Reported measurements

Experiments find that SiO2 (amorphous, at 589 nm, silica glass, 293 K) has a refractive index of 1.458.